Measured properties

| formula | grain-boundary energy [J/m²], measured |
|---|---|
| Ag (fcc, coherent twin boundary) | 0.008 |
| Pt (average over unspecified grain boundaries, 1573 K) | 0.66 |